Reported measurements

According to lab measurements, AlN (film, effective thin-film e31,f, sputtered on Si) has a piezoelectric coefficient e31 of -1.3 C/m².
In the laboratory, AlN (film, effective thin-film coefficient e31,f, along c) shows a piezoelectric coefficient e31 of -1.05 C/m².
In the laboratory, Pb0.988(Ti0.48Zr0.52)0.976Nb0.024O3 (ceramic, poled) shows a piezoelectric coefficient e31 of -5.4 C/m².
According to lab measurements, Bi0.465Na0.465Ba0.07TiO3 (film, thin film on substrate) has a piezoelectric coefficient e31 of -14.4 C/m².
In the laboratory, BaTiO3 (ceramic, poled, low signal, 298 K) shows a piezoelectric coefficient e31 of -4.3 C/m².
According to lab measurements, Li2B4O7 (tetragonal (4mm)) has a piezoelectric coefficient e31 of 0.29 C/m².
According to lab measurements, AlN (P63mc, film, wurtzite, effective thin-film coefficient e31,f, 10 um film on stainless steel foil) has a piezoelectric coefficient e31 of -0.48 C/m².
According to lab measurements, Bi0.48Na0.44K0.04Ba0.04TiO3 (film, thin film on substrate) has a piezoelectric coefficient e31 of -2.2 C/m².
According to lab measurements, BaTiO3 (tetragonal 4mm) has a piezoelectric coefficient e31 of -2.74 C/m².
In the laboratory, CdS (hexagonal 6mm) shows a piezoelectric coefficient e31 of -0.24 C/m².
In the laboratory, PbYb0.3Nb0.3Ti0.4O3 (film, perovskite, effective thin-film e31,f, (111) epitaxial film) shows a piezoelectric coefficient e31 of -2.5 C/m².
According to lab measurements, (Pb0.94Sr0.06)(Ti0.47Zr0.53)O3 (ceramic, poled, derived from measured d and compliances, 298 K) has a piezoelectric coefficient e31 of -5.2 C/m².